According to lab measurements, AgBr has a static permittivity of 12.1. According to lab measurements, Ba3Zn0.6Co0.4Nb2O9 (ceramic, microwave frequency, Qf 86000 GHz) has a static permittivity of 36.